As measured, KAlSi2O6 (leucite, specific gravity of mineral) is found to have a density of 2.5 g/cm³. Al2Si2O5(OH)4 (nacrite) was studied experimentally, and its density equals 2.65 g/cm³. In (I4/mmm, A6, tetragonal) was studied experimentally, and its density equals 7.28 g/cm³. P (white (cubic)) was studied experimentally, and its density equals 1.82 g/cm³. As measured, Ca5(AsO3OH)2(AsO4)2(H2O)9 (P-1, ferrarisite, X-ray density) is found to have a density of 2.57 g/cm³. KFe3AlSi3O10(OH)2 (Cm, annite, 1M mica, 298 K) was studied experimentally, and its density equals 3.318 g/cm³. GaBr3 was studied experimentally, and its density equals 3.7 g/cm³. As measured, NaAlO2 is found to have a density of 2.69 g/cm³. Ba8Al16Si30 (Pm-3n, type-I clathrate) was studied experimentally, and its density equals 3.3 g/cm³. Er2(SO4)3 (sample not very pure, 296 K) was studied experimentally, and its density equals 3.851 g/cm³. As measured, PtIn2 (damiaoite, given as specific gravity) is found to have a density of 10.94 g/cm³. UO3 (α) was studied experimentally, and its density equals 8.4 g/cm³. As measured, K10Zn4Ge4S17 (cubic, 153 K) is found to have a density of 2.612 g/cm³. As measured, Mn2SiSe4 (orthorhombic) is found to have a density of 4.66 g/cm³. Ca4MgB12As2O28(H2O)18 (teruggite, calculated from cell) was studied experimentally, and its density equals 2.139 g/cm³. As measured, Dy2O3 (cubic, theoretical density) is found to have a density of 8.17 g/cm³. As measured, Np (γ, bcc, 873 K) is found to have a density of 18.04 g/cm³. As measured, Ca3.2(H0.6Si2O7)(OH) (killalaite, monoclinic) is found to have a density of 2.94 g/cm³. CuY3.33Pb1.5S7 (monoclinic, calculated from lattice parameters) was studied experimentally, and its density equals 4.966 g/cm³. As measured, Na3AlF6 (cryolite, specific gravity) is found to have a density of 2.97 g/cm³. W0.75Mo0.25 (nominal 15 wt% Mo) was studied experimentally, and its density equals 17.02 g/cm³. As measured, Be (293 K) is found to have a density of 1.857 g/cm³. As measured, Ca (printed as specific gravity) is found to have a density of 1.54 g/cm³. NH4Cl (solid, relative density) was studied experimentally, and its density equals 1.53 g/cm³. Mo (bcc, X-ray density, mean of several determinations) was studied experimentally, and its density equals 10.2 g/cm³. As measured, Ca3Fe2Si3O12 (Ia-3d, garnet, demantoid) is found to have a density of 3.84 g/cm³. Li3As (P63/mmc, hexagonal, calculated density) was studied experimentally, and its density equals 2.42 g/cm³. Ti0.8619Cr0.1381 (bcc, brine quenched) was studied experimentally, and its density equals 4.834 g/cm³. As2O3 (arsenolite (cubic), 273 K) was studied experimentally, and its density equals 3.874 g/cm³. As measured, Zr3Al3C5 (ceramic) is found to have a density of 5.02 g/cm³. Eu was studied experimentally, and its density equals 5.23 g/cm³. NH4N(NO2)2 (solid) was studied experimentally, and its density equals 1.84 g/cm³.